Reported measurements

[experimental] Na3AlF6 (cryolite, monoclinic): unit cell = b = 5.61 Å, c = 7.8 Å
[experimental] MgB4 (orthorhombic): unit cell = a = 5.464 Å, b = 7.472 Å, c = 4.428 Å
[experimental] Mg2Nd (Fd-3m, Cu2Mg type): unit cell = a = 8.671 Å
[experimental] Ni(NO3)2(H2O)6 (triclinic): unit cell = a = 7.699 Å, b = 11.677 Å, c = 5.799 Å
[experimental] GdCrO3 (perovskite, cubic or pseudocubic cell): unit cell = a = 3.795 Å
[experimental] VO2 (P42/mnm, rutile, high-temperature tetragonal phase): unit cell = a = 4.53 Å, c = 2.869 Å
[experimental] Fe0.95Cu0.05NbO4 (polycrystal, monoclinic, nominal composition, 298 K): unit cell = a = 4.651 Å, b = 5.619 Å, c = 4.99 Å
[experimental] Ni2SiO4 (Fd-3m, spinel): unit cell = a = 8.045 Å
[experimental] Pb10(PO4)6O (apatite, superstructure with doubled c axis): unit cell = a = 9.826 Å
[experimental] Co2Si (Ni2Si type): unit cell = a = 7.137 Å, b = 4.938 Å, c = 3.753 Å
[experimental] Ni0.94Fe2.06O4: unit cell = a = 8.339 Å
[experimental] CuSe (P63/mmc, B18): unit cell = a = 3.976 Å, c = 17.243 Å